Reported measurements

Task: give the experimental result for Mg (polycrystal, 99.9% purity, melt deposited and hot extruded).
Answer: Vickers hardness 40 kgf/mm²

Task: give the experimental result for Zn (commercial purity, annealed).
Answer: Vickers hardness 35 kgf/mm²